Experiments find that Fe1.2Cr1.8O4 (Fd-3m, spinel, 293 K) has a unit cell of a = 8.385 Å.
Experiment gives AuZn (Pm-3m, B2) a unit cell of a = 3.14 Å.
Experiment gives BaTi(S2O7)3 a unit cell of a = 7.101 Å, b = 13.072 Å, c = 18.082 Å.
Experiments find that Co0.1Mn0.9Ga2O4 (Fd-3m, spinel) has a unit cell of a = 8.45 Å.
Experiment gives K8Ge46 (Pm-3n, powder, type I clathrate) a unit cell of a = 10.66 Å.
Experiments find that Pd3As (I-4, powder, Fe3P type) has a unit cell of a = 9.974 Å, c = 4.822 Å.
Experiments find that NiCrPO5 (I41/amd, filled lipscombite structure) has a unit cell of a = 5.3 Å, c = 12.087 Å.
Experiment gives LiCl (Fm-3m, rock salt) a unit cell of a = 5.15 Å.
Experiments find that Sr14Co11O33 (modulated composite structure with two c repeats) has a unit cell of a = 9.508 Å.
Experiments find that CuLaS2 (monoclinic, unique axis c) has a unit cell of c = 7.3 Å.
Experiment gives FeSO4(H2O)7 (monoclinic) a unit cell of a = 14.07 Å, b = 6.5 Å, c = 11.04 Å.
Experiments find that DyP (Fm-3m, NaCl type) has a unit cell of a = 5.653 Å.
Experiments find that PbTeO3 (monoclinic) has a unit cell of a = 26.555 Å, b = 4.593 Å, c = 17.958 Å.
Experiments find that Ga0.40In0.60P0.15As0.85 (F-43m, zincblende, lattice matched to InP) has a unit cell of a = 5.869 Å.
Experiment gives Nd2Al0.9Si2.1O3.9N3.1 (tetragonal M' phase) a unit cell of a = 7.766 Å, c = 5.055 Å.
Experiments find that Ag0.82La3GeS7 (hexagonal, along c) has a unit cell of c = 5.828 Å.
Experiments find that LuFe2O4 (300 K) has a unit cell of a = 5.956 Å, b = 3.437 Å, c = 8.643 Å.
Experiment gives NH4ClO4 (F-43m, cubic, H0_5, high-temperature phase, above 240 °C) a unit cell of a = 7.7 Å.
Experiments find that Rh2O3 (II, orthorhombic Pbna, 298 K) has a unit cell of c = 7.243 Å.
Experiment gives DyPo (Fm-3m, NaCl type, 298 K) a unit cell of a = 6.214 Å.
Experiment gives ThGeO4 (I41/amd, zircon (β), thermally prepared) a unit cell of c = 6.526 Å.
Experiments find that Bi2MoO6 (koechlinite, natural mineral) has a unit cell of a = 5.5 Å, b = 16.24 Å, c = 5.49 Å.
Experiment gives CePdP (P63/mmc, Ni2In type) a unit cell of a = 4.248 Å, c = 7.799 Å.
Experiments find that InSeCl (R-3m, CdCl2 type) has a unit cell of a = 3.86 Å, c = 18.58 Å.